Measured properties

[lab-measured] Pt (0 K): shear modulus = 57.5 GPa
[lab-measured] Ag: shear modulus = 30.4 GPa
[lab-measured] Pd77.5Ni6Si16.5 (amorphous, using estimated density, 298 K): shear modulus = 31.9 GPa
[lab-measured] CsI (Pm-3m, CsCl type, Hill average of measured single-crystal constants, 295 K): shear modulus = 7.28 GPa
[lab-measured] Au (polycrystal, fcc): shear modulus = 27.4 GPa
[lab-measured] MoSi2 (I4/mmm, tetragonal, sample density 5.966 g/cm3, about 95% dense, 298 K): shear modulus = 162.9 GPa
[lab-measured] Tb (polycrystal, 298 K): shear modulus = 23 GPa
[lab-measured] SiO2 (amorphous, drawn quartz fibres about 0.001 cm thick, 288 K): shear modulus = 30.01 GPa